Measured properties

## Na2Al2As3 (monoclinic)
Measured results
monoclinic angle β: 90 °

## K2GeSe4 (monoclinic)
Measured results
monoclinic angle β: 106.38 °